Experimental results

composition & method & Vickers hardness [kgf/mm²] \\
\hline
CaCO3 (calcite) & experiment & 109 \\
Ti0.875Nb0.1Rh0.025 (as-cast, 10 kg load) & experiment & 256 \\
Si3N4 (ceramic, hot isostatically pressed) & experiment & 1500 \\
Pd0.92Y0.08 (solid-solution alloy, at.% composition) & experiment & 226 \\
AsS (realgar) & experiment & 56 \\
Au & experiment & 26 \\
Ir (polycrystal, annealed) & experiment & 170 \\
Ta0.95W0.05 (polycrystal, HV1, wire annealed 1140 °C 35 min) & experiment & 173 \\
BaTiO3 (film, plasma-sprayed coating, 0.1 kgf load, depends strongly on spraying conditions) & experiment & 420 \\
Ag3SbS3 (pyrargyrite, parallel to cleavage) & experiment & 106 \\
VC (fcc) & experiment & 2010 \\
Bi2Sr2CaCu2O8 (Bi2212, maximum load 10 mN, in the basal plane) & experiment & 72 \\
Pd (99.9% purity, 1023 K) & experiment & 17 \\
TaSi2 & experiment & 908 \\
Fe3C (approximate) & experiment & 800 \\
Pt0.823Ru0.177 (10% Ru taken as weight percent) & experiment & 168 \\
Ta (polycrystal, arc-melted ingot, as cast, 673 K) & experiment & 82 \\
Fe (Im-3m, bcc, native iron mineral, 100 g load) & experiment & 160 \\
Pt & experiment & 39 \\
Al2O3 (ceramic, hexagonal) & experiment & 2000 \\
Ta (polycrystal, bcc, recrystallized, 99.95 wt%) & experiment & 90 \\
VC (298 K) & experiment & 2800 \\
TiC (Fm-3m, rocksalt, 298 K) & experiment & 3200 \\
Ag (film, as electrodeposited at 0.4 A/dm2, cyanide bath without additive, 298 K) & experiment & 94 \\